Values from experiment

## Ni0.78Fe0.22 (78 Permalloy)
Measured results
Curie temperature: 873 K

## Na5Cr3F14 (chiolite type)
Measured results
Curie temperature: 18 K

## Ni2MnGa0.65Fe0.35 (coincides with martensitic transition)
Measured results
Curie temperature: 431 K

## Fe4(Fe(CN)6)3(H2O)14.8
Measured results
Curie temperature: 5.6 K

## DyCo3B2
Measured results
Curie temperature: 21 K

## Cu0.2Mn0.2Zn0.6Fe2O4
Measured results
Curie temperature: 318 K

## Fe3Pt
Measured results
Curie temperature: 430 K

## Gd (polycrystal)
Measured results
Curie temperature: 293 K

## Mn0.8Fe0.2B
Measured results
Curie temperature: 740 K

## MnSe (β, 2D thin layers)
Measured results
Curie temperature: 42 K

## Fe0.5Mn0.1Al0.4 (polycrystal, bcc disordered, approximate; quenched from 1000 C; re-entrant spin glass below about 30 K)
Measured results
Curie temperature: 215 K

## Fe2B (tetragonal)
Measured results
Curie temperature: 1020 K

## NdCo4B4
Measured results
Curie temperature: 182 K

## Fe3W3N (eta-carbide type)
Measured results
Curie temperature: 110 K

## Fe0.48Al0.52 (powder, disordered bcc, nanocrystalline, ball-milled, 4 nm grains)
Measured results
Curie temperature: 110 K

## (Bi0.9La0.1)2NiMnO6 (film, double perovskite, epitaxial film, approximate, broad transition, in 1 kOe)
Measured results
Curie temperature: 100 K

## La0.667Ca0.333MnO3 (bulk)
Measured results
Curie temperature: 250 K

## Cd0.5Ni0.5Fe2O4 (Fd-3m, ceramic, spinel)
Measured results
Curie temperature: 553 K

## La0.3Eu0.4Ba0.3MnO3 (polycrystal)
Measured results
Curie temperature: 99 K

## FeB (orthorhombic)
Measured results
Curie temperature: 630 K

## La0.6Ca0.4MnO3 (perovskite)
Measured results
Curie temperature: 240 K

## CoFeNiCr0.2Si0.2 (Fm-3m, fcc, approximate; same for as-cast, hot-rolled and annealed)
Measured results
Curie temperature: 705 K

## Au4Mn0.4Cr0.6 (approximate)
Measured results
Curie temperature: 180 K

## Fe2.6Cr0.4O4 (approximate)
Measured results
Curie temperature: 763 K